Laboratory data

Y(SrBa)Cu2.49Fe0.01(BO3)0.50O5.50 (P4/mmm, polycrystal, species A, fourfold planar Cu(1) site, for Fe, 298 K) | lab-measured | quadrupole splitting 2.02 mm/s
TeBr2 (at liquid nitrogen temperature, for Te) | lab-measured | quadrupole splitting 6.3 mm/s
Fe9(PO4)O8 (Fe(4) octahedral Fe(II), second doublet, fit model II, for Fe, 292 K) | lab-measured | quadrupole splitting 1.54 mm/s
Mg0.676Fe0.521Al1.773Ti0.018O4 (Fd-3m, spinel, Fe3+, smaller-area doublet, for Fe, 295 K) | lab-measured | quadrupole splitting 0.4 mm/s
GdFeO3 (Fe3+ high-spin, for Fe) | lab-measured | quadrupole splitting 0.02 mm/s
FeCO3 (R-3c, siderite, for Fe, 298 K) | lab-measured | quadrupole splitting 1.798 mm/s
Fe3B7O13Br (powder, boracite, paramagnetic, single site, for Fe, 19 K) | lab-measured | quadrupole splitting 3.065 mm/s
Mg0.914Fe0.076Al1.999O4 (Fd-3m, spinel, tetrahedral Fe2+, major doublet; natural, unannealed, for Fe, 295 K) | lab-measured | quadrupole splitting 0.22 mm/s
Cr1.4Fe0.6O3 (R-3c, corundum, paramagnetic state, above Néel temperature, for Fe, 295 K) | lab-measured | quadrupole splitting 0.38 mm/s
Fe(OH)2 (dispersed on carbon electrode at -1.2 V, in 4 M KOH, for Fe) | lab-measured | quadrupole splitting 2.9 mm/s
Na2TeO3 (for Te) | lab-measured | quadrupole splitting 5.94 mm/s
Lu2Fe14B (16k1 site, for Fe, 298 K) | lab-measured | quadrupole splitting 0.1 mm/s
FeSb2O4 (Fe2+, synthetic, for Fe, 298 K) | lab-measured | quadrupole splitting 2.11 mm/s
RuO2 (for Ru, 4.2 K) | lab-measured | quadrupole splitting 0.51 mm/s
Fe2O3 (powder, β, cubic, single doublet fitted to two sites, for Fe, 298 K) | lab-measured | quadrupole splitting 0.74 mm/s
Fe9O3(Si6O17)(OH)5 (P21/c, deerite, Fe2+, outer doublet; natural sample, minor Mg, Al, for Fe, 375 K) | lab-measured | quadrupole splitting 2.68 mm/s
FeTiO3 (ilmenite, for Fe, 4.2 K) | lab-measured | quadrupole splitting 1.42 mm/s
SnO (crystalline, for Sn) | lab-measured | quadrupole splitting 1.36 mm/s
EuScO3 (for Eu, 77.6 K) | lab-measured | quadrupole splitting 9.33 mm/s
Li2FeS2 (iron site 1, 77% intensity, for Fe) | lab-measured | quadrupole splitting 0.9 mm/s
Fe0.93O (wüstite, rock-salt type, Fe2+ site A, fit with two Fe2+ doublets and Fe3+ singlet, for Fe, 297 K) | lab-measured | quadrupole splitting 0.46 mm/s
Fe2O3 (hematite, magnetically split sextet, natural mineral, for Fe, 298 K) | lab-measured | quadrupole splitting 0.13 mm/s
NH4FeF4 (powder, magnetically ordered state, from Zeeman lines, for Fe, 78 K) | lab-measured | quadrupole splitting 1.4 mm/s
FeGa2O4 (Fd-3m, spinel, inner doublet; grey-green, 24 h in vacuum at 1000 °C, for Fe, 300 K) | lab-measured | quadrupole splitting 1.2 mm/s
CaFeTi2O6 (polycrystal, perovskite, square planar Fe2+ site, for Fe) | lab-measured | quadrupole splitting 2.94 mm/s
Fe2TiO5 (pseudobrookite, for Fe, 298 K) | lab-measured | quadrupole splitting 0.75 mm/s
Fe0.91C0.09 (martensite, Fe in carbon-rich ordered clusters, for Fe, 77 K) | lab-measured | quadrupole splitting 0.159 mm/s
Fe6(OH)12CO3 (green rust one, GR1(CO3), Fe(II) site D1; interlayer water omitted from formula, for Fe, 78 K) | lab-measured | quadrupole splitting 2.93 mm/s
ZnMnFeO4 (for Fe, 295 K) | lab-measured | quadrupole splitting 0.52 mm/s
FeS2 (powder, pyrite, maximum of quadrupole distribution, minor phase in chalcopyrite sample, for Fe, 110 K) | lab-measured | quadrupole splitting 0.61 mm/s
CoFeF5(H2O)7 (Fe3+ in FeF5(OH2) octahedra, for Fe, 80 K) | lab-measured | quadrupole splitting 0.58 mm/s
Nd2Fe11.96Si2.04B (8j2 site, for Fe, 85 K) | lab-measured | quadrupole splitting 0.541 mm/s